Experimental results

| composition | bond length [Å], experimental |
|---|---|
| BN (P63mc, wurtzite, for B-N) | 1.565 |
| RuSb2 (loellingite, four of the six metal-anion bonds, for Ru-Sb, 298 K) | 2.648 |
| C (graphite, for C-C, in the basal plane) | 1.421 |
| RbI (Fm-3m, rocksalt, for Rb-I) | 3.655 |
| I2Cl6 (terminal bond, for I-Cl) | 2.38 |
| Rh3Te2 (shortest of several distances, for Rh-Rh) | 2.82 |
| Ti2Nb6Cl14O4 (mean, apical (outer) Cl ligand, for Nb-Cl) | 2.63 |
| FeSiO3 (orthoferrosilite (orthopyroxene), mean of 6 bonds, M1 site, for Fe-O) | 2.135 |
| XeO3 (solid, one of three inequivalent bonds, for Xe-O) | 1.77 |
| GeO2 (P3221, α-quartz-like, shorter of two independent distances, for Ge-O) | 1.737 |
| Th (β, bcc, for Th-Th, 1723 K) | 3.56 |
| DyMn2O5 (Pbam, Mn3+ site, square pyramid, two bonds, for Mn-O) | 1.911 |
| Bi4Cu4S9 (Pnma, mean, four-coordinated Cu, for Cu-S) | 2.36 |
| Cs4Zn3F10 (M-F within face-sharing octahedra, for Zn-F) | 2.051 |
| NaCoHP2O7 (shortest metal-oxygen distance, for Co-O) | 2.035 |
| RbUO2(NO3)3 (mean of 14 distances, for Rb-O) | 3.19 |